{"formula": "ZnS (direct; zincblende or wurtzite not distinguished)", "source": "measured", "band gap [eV]": 3.6}
{"formula": "KInGeSe4 (monoclinic)", "source": "measured", "band gap [eV]": 2.32}
{"formula": "Ga0.85In0.15As0.11Sb0.89 (film, photoluminescence)", "source": "measured", "band gap [eV]": 0.57}
{"formula": "GaN (P63mc, wurtzite, A valence band to conduction band, unstrained, from exciton resonance energies)", "source": "measured", "band gap [eV]": 3.5}
{"formula": "PbS (rock salt, end member of PbS-SrS alloy series)", "source": "measured", "band gap [eV]": 0.4}
{"formula": "K2EuGeSe5 (monoclinic)", "source": "measured", "band gap [eV]": 1.84}
{"formula": "CdTe (zincblende, direct, 300 K)", "source": "measured", "band gap [eV]": 1.48}
{"formula": "CsCdGdSe3 ((001) face, orthorhombic)", "source": "measured", "band gap [eV]": 2.54}
{"formula": "In0.52Al0.48As (unstrained, 300 K)", "source": "measured", "band gap [eV]": 1.45}
{"formula": "ZnS (low temperature)", "source": "measured", "band gap [eV]": 3.8}
{"formula": "CuAlSe2 (chalcopyrite)", "source": "measured", "band gap [eV]": 2.67}
{"formula": "Tl4CdI6 (direct)", "source": "measured", "band gap [eV]": 2.8}
{"formula": "SiO2 (quartz)", "source": "measured", "band gap [eV]": 8.9}
{"formula": "YFeO3", "source": "measured", "band gap [eV]": 2.58}
{"formula": "SiC (6H, indirect, approximate)", "source": "measured", "band gap [eV]": 3.0}
{"formula": "SiC (P63mc, 4H, 300 K)", "source": "measured", "band gap [eV]": 3.28}
{"formula": "ZnSe (film, MOCVD buffer layer)", "source": "measured", "band gap [eV]": 2.67}
{"formula": "Ga0.5In0.5P (film, p-type layer lattice-matched to GaAs, gap raised by growth rate or temperature (ordering-dependent))", "source": "measured", "band gap [eV]": 1.88}
{"formula": "InP (2e+19 carriers per cm³, p-type)", "source": "measured", "band gap [eV]": 1.35}
{"formula": "KBa2Ta3O10 (powder)", "source": "measured", "band gap [eV]": 3.5}
{"formula": "Mg2NiH4 (film, low-temperature monoclinic, approximate value, resistivity and optical absorption)", "source": "measured", "band gap [eV]": 1.3}
{"formula": "TlBr (indirect, 4.2 K)", "source": "measured", "band gap [eV]": 2.66}
{"formula": "CsZnDyTe3 (approximate value)", "source": "measured", "band gap [eV]": 2.12}
{"formula": "BaF2 (Fm-3m, fluorite, low temperature)", "source": "measured", "band gap [eV]": 10.59}
{"formula": "La4(GeS2O2)3 (trigonal)", "source": "measured", "band gap [eV]": 3.67}
{"formula": "ZrTe5 (approximate, chemical vapour transport grown, resistivity peak at 145 K)", "source": "measured", "band gap [eV]": 0.01}
{"formula": "SiC (P63mc, 4H, indirect)", "source": "measured", "band gap [eV]": 3.3}
{"formula": "TiO2 (I41/amd, anatase, approximate value)", "source": "measured", "band gap [eV]": 3.2}
{"formula": "CdTe (F-43m, zincblende, direct, 300 K)", "source": "measured", "band gap [eV]": 1.58}
{"formula": "P (black phosphorus, direct, bulk, ARPES)", "source": "measured", "band gap [eV]": 0.3}
{"formula": "Ta2O5 (n-type electrode)", "source": "measured", "band gap [eV]": 4.0}
{"formula": "In2Te3 (α, indirect, optical, 300 K)", "source": "measured", "band gap [eV]": 1.03}